{"formula": "ZnO (printed per chemical bond, four bonds per atom pair)", "source": "lab-measured", "cohesive energy [eV per atom]": 3.78}
{"formula": "InAs", "source": "lab-measured", "cohesive energy [eV per atom]": 2.85}
{"formula": "Tm (P63/mmc, hcp)", "source": "lab-measured", "cohesive energy [eV per atom]": 2.5}
{"formula": "Pd (sublimation energy)", "source": "lab-measured", "cohesive energy [eV per atom]": 3.94}
{"formula": "Au (fcc, sublimation energy)", "source": "lab-measured", "cohesive energy [eV per atom]": 3.93}
{"formula": "Ag (heat of vaporisation to atoms)", "source": "lab-measured", "cohesive energy [eV per atom]": 2.94}
{"formula": "Sb (0 K)", "source": "lab-measured", "cohesive energy [eV per atom]": 2.63}
{"formula": "K2S", "source": "lab-measured", "cohesive energy [eV per atom]": 2.89}
{"formula": "HfCl4", "source": "lab-measured", "cohesive energy [eV per atom]": 4.33}
{"formula": "Pu", "source": "lab-measured", "cohesive energy [eV per atom]": 3.6}
{"formula": "CaO", "source": "lab-measured", "cohesive energy [eV per atom]": 5.55}
{"formula": "Pt (sublimation enthalpy to monatomic gas, 298 K)", "source": "lab-measured", "cohesive energy [eV per atom]": 5.85}
{"formula": "Al", "source": "lab-measured", "cohesive energy [eV per atom]": 3.401}
{"formula": "U", "source": "lab-measured", "cohesive energy [eV per atom]": 5.405}
{"formula": "In2Te3", "source": "lab-measured", "cohesive energy [eV per atom]": 2.72}
{"formula": "Al (Fm-3m, fcc)", "source": "lab-measured", "cohesive energy [eV per atom]": 3.39}